NaNO2 by measurement -> piezoelectric coefficient d24 -20 pC/N